Experimental results

composition, source, birefringence
"MgCO3 (at 589 nm, magnesite)", lab-measured, 0.19
"NaAlSi2O6(H2O) (at 589 nm, analcime)", lab-measured, 0.001
"Be3Al2Si6O18 (beryl, natural colourless gem variety (goshenite))", lab-measured, 0.008
GaSe (negative uniaxial), lab-measured, 0.37
"Ba0.5Sr0.5Nb2O6 (at 632.8 nm, 298 K)", lab-measured, 0.039
"TiO2 (at 589 nm, rutile)", lab-measured, 0.29
Ca2SiO4 (β), lab-measured, 0.016
"CaCO3 (R-3c, calcite)", lab-measured, 0.17
LiB3O5 (Pna21), lab-measured, 0.046
"NaAlSi2O6 (at 589 nm, jadeite, gamma minus alpha)", lab-measured, 0.015
"CaCO3 (R-3c, at 589 nm, calcite, maximum birefringence)", lab-measured, 0.17
"MnCO3 (R-3c, at 589 nm, rhodochrosite)", lab-measured, 0.22